Measured properties

[measured] Ce(SO4)2(H2O)4 (at 589 nm, least principal value): refractive index = 1.7
[measured] Si (amorphous, film, at 632.8 nm, approximate): refractive index = 4.3